Values from experiment

Experiment gives EuFeO3 a Néel temperature of 662 K.
Experiments find that Ba0.67CuO2 has a Néel temperature of 5 K.
Experiments find that Mn2O3 (α) has a Néel temperature of 79 K.
Experiment gives RbMnF3 (Pm-3m, cubic) a Néel temperature of 83 K.
Experiments find that UCd11 (cubic) has a Néel temperature of 5 K.
Experiment gives KMnCl3 (tetragonal) a Néel temperature of 100 K.
Experiments find that La0.6Sr0.4FeO3 (film, tetragonal perovskite, 100 nm epitaxial film strained on SrTiO3 (001)) has a Néel temperature of 250 K.
Experiments find that HoMn2H2 (Fd-3m, C15, approximate) has a Néel temperature of 265 K.